[lab-measured] MgZn2 (P63/mmc, C14 Laves): unit cell = a = 5.18 Å, c = 8.52 Å
[lab-measured] EuOI (P4/nmm, PbFCl type): unit cell = a = 3.993 Å, c = 9.186 Å
[lab-measured] Th(MoO4)2 (β (orthorhombic, low-temperature)): unit cell = c = 14.36 Å
[lab-measured] K3Bi (P63/mmc, Na3As type, low-temperature phase, below 673 K): unit cell = a = 6.178 Å
[lab-measured] Ce0.8Gd0.2O1.9 (powder, cubic, nanopowder, oxygen content from charge balance): unit cell = a = 5.424 Å
[lab-measured] ZnS (cubic cell): unit cell = a = 5.41 Å
[lab-measured] MnBi (P63/mmc, NiAs type): unit cell = a = 4.28 Å, c = 6.11 Å
[lab-measured] In2S3 (P-3m1, γ, high-temperature modification): unit cell = a = 3.8 Å, c = 9.04 Å
[lab-measured] Ta2O5 (orthorhombic): unit cell = a = 6.2 Å, b = 3.66 Å, c = 3.89 Å
[lab-measured] Na3BP2 (monoclinic): unit cell = a = 6.995 Å, b = 9.279 Å, c = 9.159 Å
[lab-measured] NbGe0.15 (cubic Nb3Ge, Ge-poor limit of Nb3Ge phase at 1600 C): unit cell = a = 5.177 Å
[lab-measured] NaI (calculated from density assuming 4 formula units per cubic cell, Avogadro number 6.2e23): unit cell = a = 6.475 Å
[lab-measured] GdBaCo2O5.39 (orthorhombic Pmmm, 380 K): unit cell = a = 3.876 Å, b = 7.834 Å, c = 7.559 Å
[lab-measured] LiNH4PO3F: unit cell = a = 5.463 Å, b = 5.049 Å, c = 14.362 Å
[lab-measured] ZnK(PO3)3 (R3): unit cell = a = 10.15 Å, c = 6.966 Å
[lab-measured] Na2Mn8(Si11AlO29)(OH)7(H2O)11 (eggletonite): unit cell = a = 5.554 Å, b = 13.72 Å, c = 25 Å
[lab-measured] Fe1.27Ni1.27Te2 (R3m, high-temperature rhombohedral (Fe,Ni)3Te2(h)): unit cell = a = 3.972 Å, c = 20.34 Å
[lab-measured] Na2S2 (P-62m, α, Na2O2 type): unit cell = a = 7.629 Å, c = 5.394 Å
[lab-measured] MnGeO3 (R-3, ilmenite, high-pressure phase): unit cell = c = 14.331 Å
[lab-measured] ThSb (Fm-3m, B1): unit cell = a = 6.305 Å
[lab-measured] MnCo2 (fcc, as-cast): unit cell = a = 3.588 Å
[lab-measured] LiNH2 (I-4, α, tetragonal): unit cell = a = 5.032 Å, c = 10.256 Å
[lab-measured] Sr2Sm8Si6O26 (apatite): unit cell = a = 9.51 Å, c = 7.02 Å
[lab-measured] Ca(Ca0.5W0.5)O3 ((NH4)3FeF6 type): unit cell = a = 8 Å